Laboratory data

BeO (ceramic, density 2.88 g/cm3, at 10 kHz, 296 K) | experimental | static permittivity 6.6
Ca0.66La0.17Nd0.17Ti0.66Ga0.34O3 (ceramic, at microwave frequency) | experimental | static permittivity 49
BaBi2Nb2O9 (ceramic, orthorhombic, approximate, 298 K) | experimental | static permittivity 280
SiO2 (amorphous, film, photo-CVD film) | experimental | static permittivity 3.9
BaTiO3 (film, RF sputtered on Si) | experimental | static permittivity 300
ZnCO3 (smithsonite, at 1 THz, in the basal plane, 290 to 295 K) | experimental | static permittivity 9.3
SiO2 (amorphous, film, thermally grown on Si) | experimental | static permittivity 3.9
Sr0.5Ba0.5Nb2O6 (tungsten bronze) | experimental | static permittivity 450
Ba0.98Sr0.02Sm2Ti4O12 (ceramic, at microwave frequency) | experimental | static permittivity 73
CaWO4 (ceramic, microwave frequency) | experimental | static permittivity 10
BaTiO3 (ceramic, poled, along poling axis, constant stress, low signal, 298 K) | experimental | static permittivity 1700
ZnO (component for shear acoustic mode, 300 K) | experimental | static permittivity 8.3
(BiFeO3)0.71(BaTiO3)0.29 (ceramic) | experimental | static permittivity 766
C (Fd-3m, diamond, 0-3 kHz, 300 K) | experimental | static permittivity 5.6
ZnO | experimental | static permittivity 9.2
Nd0.39Sr0.61Al0.695Ta0.305O3 | experimental | static permittivity 24